Measured properties

composition, source, unit cell
"SrTaO2N (I-42m, perovskite-related)", experimental, "a = 5.692 Å, c = 8.091 Å"